Measured properties

## SiP2 (GeAs2 type)
Measured results
unit cell: a = 13.97 Å, b = 10.08 Å, c = 3.436 Å

## SiC (21R, hexagonal axes)
Measured results
unit cell: a = 3.073 Å, c = 52.78 Å

## Nd2CoB3 (trigonal, 298 K)
Measured results
unit cell: a = 5.423 Å, c = 24.31 Å

## BaZrO3 (Pm-3m, cubic perovskite)
Measured results
unit cell: a = 4.192 Å

## NaMo4O6 (P4/mbm)
Measured results
unit cell: a = 9.559 Å, c = 2.86 Å

## MoTe2 (trigonal prismatic coordination)
Measured results
unit cell: a = 3.517 Å

## ZnPt (P4/mmm, L1_0 (AuCu type))
Measured results
unit cell: a = 4.04 Å, c = 3.5 Å

## LaNi5Sn (P63/mmc, CeNi5Sn type)
Measured results
unit cell: a = 4.971 Å, c = 19.99 Å

## Li2O (antifluorite)
Measured results
unit cell: a = 4.628 Å

## NiSbS (P213, cubic)
Measured results
unit cell: a = 5.91 Å

## Ba2DyZrO5.5 (Fm-3m)
Measured results
unit cell: a = 8.462 Å

## Rb3Cr2Br9 (P63/mmc)
Measured results
unit cell: a = 7.33 Å, c = 18.55 Å

## Pb12As3.2Sb2.8S21 (arsenmarcobaldiite, triclinic)
Measured results
unit cell: a = 8.974 Å, b = 29.334 Å, c = 8.492 Å

## Ba8.00Ga15.85Cu0.033Sn30.08 (I-43m, type-VIII clathrate, 300 K)
Measured results
unit cell: a = 11.585 Å

## YBa2Cu3O7 (ceramic, layered perovskite)
Measured results
unit cell: a = 3.887 Å, b = 3.826 Å, c = 11.634 Å

## Fe3(P2O7)2
Measured results
unit cell: a = 8.95 Å, b = 12.235 Å, c = 10.174 Å

## Mn (γ, 1368 K)
Measured results
unit cell: a = 3.862 Å

## K2Cd(CN)4 (Fd-3m, H1_1 (spinel type))
Measured results
unit cell: a = 12.87 Å

## K0.92Na0.08AlSi3O8 (low-temperature monoclinic alkali feldspar, natural sample)
Measured results
unit cell: a = 8.562 Å, b = 12.996 Å, c = 7.193 Å

## Al2SiO5 (kyanite)
Measured results
unit cell: a = 7.09 Å, c = 5.56 Å

## NH4H2AsO4 (I-42d, tetragonal KDP type, 298 K)
Measured results
unit cell: a = 7.699 Å, c = 7.729 Å

## SnS2 (CdI2 type)
Measured results
unit cell: a = 3.65 Å, c = 5.89 Å

## Pb3NiNb2O9 (Pm-3m, cubic perovskite, simple perovskite cell with one ABO3 unit)
Measured results
unit cell: a = 4.025 Å

## MnGeO3 (orthopyroxene (enstatite type))
Measured results
unit cell: b = 9.228 Å

## Pb2Ni3Se2 (trigonal)
Measured results
unit cell: a = 5.617 Å

## MnSe (hexagonal, disordered low-temperature modification, disordered stacking modification, 82 K)
Measured results
unit cell: a = 3.833 Å, c = 18.88 Å

## PbMn8O16 (coronadite, natural sample)
Measured results
unit cell: a = 9.938 Å, b = 2.868 Å, c = 9.834 Å

## Th2Zn (I4/mcm, powder, CuAl2 type (C16))
Measured results
unit cell: a = 7.6 Å, c = 5.64 Å

## BaBiO3 (Fm-3m, powder, cubic double perovskite, labelled BaBiO3-x, no oxygen deficiency found, 1025 K)
Measured results
unit cell: a = 8.787 Å

## GaAs (298 K)
Measured results
unit cell: a = 5.66 Å

## Ti3O5 (β (monoclinic), 298 K)
Measured results
unit cell: b = 3.776 Å

## NaMnPO4 (natrophilite, natural mineral, minor Fe for Mn)
Measured results
unit cell: a = 6.32 Å, b = 10.52 Å, c = 4.97 Å